composition	monoclinic angle β (experimental) [°]
Fe(OH)3 (monoclinic)	93
ZnFe(SO4)2(OH)(H2O)4 (chaidamuite)	106
NaNi2(MoO4)2(OH)(H2O) (powder, 15 K)	116
Y2Cl3 (Gd2Cl3 type)	118
Ca2SiO4 (larnite, β, 298 K)	95
Bi7Ta3O18 (powder)	109